- Si3N4 (ceramic, mean): linear thermal expansion coefficient (experimental) 2.6 10⁻⁶/K
- Mn0.110Ag0.890 (472 K): linear thermal expansion coefficient (experimental) 21.2 10⁻⁶/K